Values from experiment

According to lab measurements, TaC (Fm-3m, NaCl type, microhardness) has a Vickers hardness of 1800 kgf/mm². According to lab measurements, TiC (100 g load, approximate value, 298 K) has a Vickers hardness of 3200 kgf/mm².